Reported measurements

Q: What linear thermal expansion coefficient has been measured for SiC (P63mc, 6H, along a, 1273 K)?
A: 5.2 10⁻⁶/K.